{"formula": "Al0.945Mg0.055 (polycrystal, 350 K)", "source": "measured", "resistivity [μΩ cm]": 5.9}
{"formula": "Cs (Im-3m, bcc, 273 K)", "source": "measured", "resistivity [μΩ cm]": 18}
{"formula": "Cu (film, electrodeposited)", "source": "measured", "resistivity [μΩ cm]": 1.7}
{"formula": "Fe (293 K)", "source": "measured", "resistivity [μΩ cm]": 9.8}
{"formula": "Ni0.5Co0.5 (film, approximate, varies with thickness and deposition, 293 K)", "source": "measured", "resistivity [μΩ cm]": 24}
{"formula": "Mg (polycrystal, 273.2 K)", "source": "measured", "resistivity [μΩ cm]": 3.9}
{"formula": "Mo (293 K)", "source": "measured", "resistivity [μΩ cm]": 5.7}
{"formula": "CoAl", "source": "measured", "resistivity [μΩ cm]": 17}
{"formula": "Nb (polycrystal, 573.2 K)", "source": "measured", "resistivity [μΩ cm]": 27}
{"formula": "MoSi2 (along [110], 293 K)", "source": "measured", "resistivity [μΩ cm]": 17}
{"formula": "Mn (β, approximate, retained by quenching, 295 K)", "source": "measured", "resistivity [μΩ cm]": 90}
{"formula": "Pb (ideally pure, 80 K)", "source": "measured", "resistivity [μΩ cm]": 5}
{"formula": "Cu4Al3 (ζ2)", "source": "measured", "resistivity [μΩ cm]": 12}
{"formula": "Fe0.156Ni0.844 (15 wt% Fe, 400 K)", "source": "measured", "resistivity [μΩ cm]": 21}
{"formula": "Cr2N", "source": "measured", "resistivity [μΩ cm]": 76}
{"formula": "Be (400 K)", "source": "measured", "resistivity [μΩ cm]": 6.8}
{"formula": "Cu0.990Zn0.010 (polycrystal, 293 K)", "source": "measured", "resistivity [μΩ cm]": 2}
{"formula": "Ce (273 K)", "source": "measured", "resistivity [μΩ cm]": 70}
{"formula": "IrO2 (P42/mnm, rutile, bulk)", "source": "measured", "resistivity [μΩ cm]": 35}
{"formula": "TiSi2 (film, typical polycrystalline film, 100-300 nm thick)", "source": "measured", "resistivity [μΩ cm]": 25}
{"formula": "Sb (residual resistivity subtracted, 295 K)", "source": "measured", "resistivity [μΩ cm]": 41}
{"formula": "Ag (fcc)", "source": "measured", "resistivity [μΩ cm]": 1.6}
{"formula": "Cu0.683Ni0.317 (alloy, composition converted from wt%, 300 K)", "source": "measured", "resistivity [μΩ cm]": 37}
{"formula": "Ni0.78Fe0.22 (fcc, 78.5% Ni, quenched from 600 C)", "source": "measured", "resistivity [μΩ cm]": 16}
{"formula": "NbAl3 (1233 K)", "source": "measured", "resistivity [μΩ cm]": 112}
{"formula": "Re (P63/mmc, hcp, 293 K)", "source": "measured", "resistivity [μΩ cm]": 20}
{"formula": "Ag (conductivity, 99.98% pure, 293 K)", "source": "measured", "resistivity [μΩ cm]": 1.6}
{"formula": "Sn (electrodeposit, 293 K)", "source": "measured", "resistivity [μΩ cm]": 12}
{"formula": "Nb (bcc, 273 K)", "source": "measured", "resistivity [μΩ cm]": 15}
{"formula": "Al (film, thin-film busline, above bulk value)", "source": "measured", "resistivity [μΩ cm]": 4}
{"formula": "Al (99.5% purity, not hard-drawn)", "source": "measured", "resistivity [μΩ cm]": 2.7}
{"formula": "TiN (cubic, at liquid air temperature)", "source": "measured", "resistivity [μΩ cm]": 8.1}